Reported measurements

formula, source, standard entropy [J/(mol K)]
"Al6Si2O13 (mullite, 298 K)", measured, 274.9